Experimental results

Q: What heat of fusion has been measured for Ni?
A: 4.34 kcal/mol.

Task: give the experimental result for Na2SO4.
Answer: heat of fusion 5.83 kcal/mol

Task: give the experimental result for (NPF2)4.
Answer: heat of fusion 4.9 kcal/mol

Task: give the experimental result for OsO4 (yellow).
Answer: heat of fusion 3.41 kcal/mol

Q: What heat of fusion has been measured for Pb?
A: 1.22 kcal/mol.

Q: What heat of fusion has been measured for LiNO3(H2O)3?
A: 8.62 kcal/mol.

Q: What heat of fusion has been measured for AgNO3?
A: 2.76 kcal/mol.

Q: What heat of fusion has been measured for CuBr (C)?
A: 1.72 kcal/mol.

Q: What heat of fusion has been measured for B2S3?
A: 11.5 kcal/mol.

Q: What heat of fusion has been measured for Na2B4O7?
A: 19.4 kcal/mol.

Task: give the experimental result for WOF4.
Answer: heat of fusion 2.26 kcal/mol

Q: What heat of fusion has been measured for KOH (I)?
A: 1.8 kcal/mol.

Q: What heat of fusion has been measured for Ar (fcc)?
A: 0.281 kcal/mol.

Task: give the experimental result for Li2SiO3.
Answer: heat of fusion 7.21 kcal/mol

Task: give the experimental result for RbF.
Answer: heat of fusion 5.82 kcal/mol

Task: give the experimental result for Cu (fcc, approximate value).
Answer: heat of fusion 3.1 kcal/mol

Task: give the experimental result for Na4SiO4.
Answer: heat of fusion 13.8 kcal/mol

Q: What heat of fusion has been measured for SbCl3?
A: 3.1 kcal/mol.

Q: What heat of fusion has been measured for YCl3?
A: 7.5 kcal/mol.

Task: give the experimental result for Co2Si.
Answer: heat of fusion 15.3 kcal/mol

Task: give the experimental result for Sb (rhombohedral).
Answer: heat of fusion 4.67 kcal/mol

Task: give the experimental result for Na2MoO4.
Answer: heat of fusion 3.6 kcal/mol

Task: give the experimental result for BaB4O7.
Answer: heat of fusion 22.06 kcal/mol

Q: What heat of fusion has been measured for U (γ)?
A: 2.036 kcal/mol.

Q: What heat of fusion has been measured for BaCl2 (beta)?
A: 4.13 kcal/mol.

Q: What heat of fusion has been measured for CoCl2?
A: 10.7 kcal/mol.

Q: What heat of fusion has been measured for MoCl5?
A: 4.5 kcal/mol.

Q: What heat of fusion has been measured for Li2SiO3?
A: 7.24 kcal/mol.

Task: give the experimental result for V.
Answer: heat of fusion 5.46 kcal/mol

Task: give the experimental result for Co (γ).
Answer: heat of fusion 3.7 kcal/mol

Q: What heat of fusion has been measured for CoSi?
A: 16.52 kcal/mol.

Q: What heat of fusion has been measured for GdCl3?
A: 9.6 kcal/mol.